Values from experiment

By experiment, one obtains for Ir0.49Al0.51 (Pm-3m, polycrystal, B2, Al-rich, reactive hot pressed) a unit cell of a = 2.98 Å.